Researchers measured As2Se2.4Te0.6 (amorphous, optical absorption edge) and found that its optical gap is 1.1 eV.
Researchers measured CuInS2 (film, sputtered from Cu2S + In2S3 target, ratio 1.0) and found that its optical gap is 1.54 eV.
Researchers measured Ti0.91O2 (monolayer, exfoliated nanosheet, size-quantised, photocurrent spectroscopy) and found that its optical gap is 3.8 eV.
When Cu2O (film, annealed at 900 °C in vacuum, transmittance Tauc plot) is measured, the optical gap is 2.19 eV.
Researchers measured NiO (film, cubic, sol-gel film annealed at 600 C, optical absorption, 298 K) and found that its optical gap is 3.6 eV.
Researchers measured WS2 (monolayer, A exciton energy, spectroscopic ellipsometry) and found that its optical gap is 2.11 eV.
When ZnO (film, 4.5e+20 carriers per cm³, doped with 2.14 at% Al, Burstein-Moss shifted) is measured, the optical gap is 3.9 eV.
When CdS (powder, rods 50 nm in diameter, UV-Vis DRS) is measured, the optical gap is 2.4 eV.